Values from experiment

formula & method & monoclinic angle β [°] \\
\hline
ThC2 (Cg, monoclinic) & experiment & 103.91 \\
K0.5Na0.5NbO3 (powder, monoclinic perovskite, crushed single crystal, monoclinic cell fit) & experiment & 90.333 \\
KCa3Al2(SiO4)(Si2O7)(PO4) (levantite) & experiment & 107.24 \\
Eu2O3 (B-type monoclinic) & experiment & 100.13 \\
La26B8O51 (monoclinic La26B8O51 type) & experiment & 99.41 \\
SmAgS2 (monoclinically distorted YbAgS2 type) & experiment & 88.88 \\
CaP4O11 & experiment & 92.48 \\
CeK(PO3)4 (type III) & experiment & 92.04 \\